BaH2 (for Ba-H) by measurement -> bond length 2.67 Å
InI (Cmcm, TlI type, for In-I) by measurement -> bond length 3.23 Å
YbPtP (P-6m2, AlB2-type, for Pt-P) by measurement -> bond length 2.354 Å
NbS2Cl2 (within metal-metal bonded pair, for Nb-Nb) by measurement -> bond length 2.9 Å
Na2Mg3Al2Si8O22(OH)2 (glaucophane, mean of six, M3 site, for Mg-O) by measurement -> bond length 2.094 Å
Pr2Si2O7 (RE Di A, mean over first 9-coordinated Pr site, for Pr-O) by measurement -> bond length 2.58 Å
(NH4)2SiF6 (cubic, dynamic disorder of ammonium, for N-H) by measurement -> bond length 1.06 Å
FeAs (MnP type, for Fe-As) by measurement -> bond length 2.43 Å
Cs2Re2Cl8(H2O) (P21/c, in the Re2Cl8 2- ion, for Re-Re) by measurement -> bond length 2.237 Å
MnBi (P63/mmc, NiAs type, for Mn-Bi) by measurement -> bond length 2.91 Å
K1.24Lu3Nb6Cl15O6 (mean, inner O ligand, for Nb-O) by measurement -> bond length 2.004 Å
NaSCN (Pnma, for C-N, 81 K) by measurement -> bond length 1.178 Å
SiO2 (rutile type, the other two bonds of the octahedron, for Si-O) by measurement -> bond length 1.808 Å
SrCd2Ge2 (I4/mmm, ThCr2Si2 type, for Cd-Ge) by measurement -> bond length 2.81 Å
Pb3UO6 (Pnma, powder, shortest Pb-O distance, for Pb-O) by measurement -> bond length 2.208 Å
LiB3N2H12 (P-42c, tetragonal, average within the anion, for B-N) by measurement -> bond length 1.59 Å